Measured properties

Experiment gives Fe0.736Si0.164Al0.100 (Sendust, 9.5 wt% Si, 5.6 wt% Al, typical value) a Curie temperature of 500 °C.
Experiments find that LaCo5 (hexagonal) has a Curie temperature of 567 °C.
Experiments find that Mn2Sn (approximate, long anneal at 500 C) has a Curie temperature of -11 °C.
Experiment gives SrFe12O19 (P63/mmc, magnetoplumbite) a Curie temperature of 453 °C.